Measured properties

| formula | standard entropy [J/(mol K)], lab-measured |
|---|---|
| Sm14W4O33 | 1420 |
| NaCl (cubic, 298 K) | 72 |
| Sn (white, 298 K) | 51 |
| Cr3C2 (298 K) | 85 |